Experimental results

compound, source, refractive index
"Ni (at 446 nm, 49.75° angle of incidence, magneto-optic measurement, 298 K)", measured, 1.5
"Ca7(PO4)2(SiO4)2 (at 589 nm, nagelschmidtite, least principal value)", measured, 1.7
"BaCa12(SiO4)4(PO4)2F2O (at 589 nm, ariegilatite, in the basal plane)", measured, 1.6
"Be2SiO4 (at 589 nm, phenakite, mean of highest and lowest indices)", measured, 1.7
"LiCaAlF6 (Cr-doped, along c, 298 K)", measured, 1.4
"ZnTe (film, at 150000 nm)", measured, 3.2
"CuAl6(PO4)4(OH)8(H2O)4 (at 589 nm, turquoise, single listed index of anisotropic mineral)", measured, 1.6
"H2CaV6O17(H2O)8 (at 671 nm, metahewettite, middle principal value)", measured, 2.1
"BeAl2O4 (at 589 nm, chrysoberyl, Czochralski-grown synthetic alexandrite, least principal value)", measured, 1.7
"Mn3(PO4)(BO3)(H2O)3 (at 589 nm, seamanite, single tabulated value)", measured, 1.7
"CaCO3 (R-3c, at 200 nm, calcite, along c, 291 K)", measured, 1.6
"KAlSi3O8 (at 589 nm, orthoclase, average for natural mineral, middle principal value)", measured, 1.5
"KH2AsO4 (at 656 nm, tetragonal, along c)", measured, 1.5
"Cs2Cr2O7 (C2/c, at 589 nm, monoclinic crystal)", measured, 1.9
"K2SnCl6 (at 589 nm, 298 K)", measured, 1.7
"SrB6O10(H2O)4 (P21/c, at 589 nm, tunellite, least principal value)", measured, 1.5